Measured properties

Fe by measurement -> mean surface energy 2.17 J/m²
Al6Si2O13 (mullite) by measurement -> mean surface energy 0.66 J/m²
W (solid-vapor, at the melting point) by measurement -> mean surface energy 2.65 J/m²
Al2O3 (1843 K) by measurement -> mean surface energy 1.114 J/m²
Co (high temperature, near melting point) by measurement -> mean surface energy 2.282 J/m²
Al2O3 (polycrystal) by measurement -> mean surface energy 0.905 J/m²
TiC (in vacuum or inert gas, 1373 K) by measurement -> mean surface energy 1.19 J/m²
KCl (NaCl structure, surface enthalpy) by measurement -> mean surface energy 0.252 J/m²
MgO (298 K) by measurement -> mean surface energy 1 J/m²
Ag (in nitrogen, 1023 K) by measurement -> mean surface energy 1.14 J/m²
MgO(Al2O3)1.21 (spinel, surface enthalpy, doped with 0.20 at.% Li) by measurement -> mean surface energy 1.05 J/m²
Au (polycrystal, gold containing 2% Ag, mean over temperature range, 923 to 1123 K) by measurement -> mean surface energy 1.31 J/m²
MgO (powder, surface enthalpy, not free energy) by measurement -> mean surface energy 1.09 J/m²
Al (in vacuum, 453 K) by measurement -> mean surface energy 1.14 J/m²
NbC (1823 K) by measurement -> mean surface energy 2.3 J/m²
Cu0.4Au0.6 (1123 K) by measurement -> mean surface energy 0.91 J/m²